Experimental results

Experiments find that Mn3Al2Ge3O12 (Ia-3d, garnet) has a density of 4.984 g/cm³.
Experiments find that CuS has a density of 4.76 g/cm³.
Experiments find that Ca3Cr2(SiO4)3 (uvarovite, natural gem, from specific gravity) has a density of 3.77 g/cm³.
Experiment gives NaCl (Fm-3m, halite, from specific gravity) a density of 2.2 g/cm³.
Experiment gives BaTiO3 (ceramic, theoretical full density) a density of 6.02 g/cm³.
Experiments find that ZrH2 (tetragonal, 298 K) has a density of 5.6 g/cm³.
Experiment gives FeSO4(H2O)7 (melanterite, specific gravity of mineral, 298 K) a density of 1.898 g/cm³.
Experiments find that Mg (initial density of shock-compression samples) has a density of 1.74 g/cm³.
Experiment gives ZnMoO4 a density of 4.34 g/cm³.
Experiment gives FeWO4 a density of 7.51 g/cm³.
Experiment gives Zn (commercial, 0.08% Pb; printed as specific gravity) a density of 7.14 g/cm³.
Experiments find that B4C (99% 11B enriched) has a density of 2.55 g/cm³.